BiNi0.5Rh0.5 (P63/mmc, B8_1 (NiAs type)) | experimental | superconducting temperature 3 K
MgB2 (polycrystal, onset) | experimental | superconducting temperature 38.9 K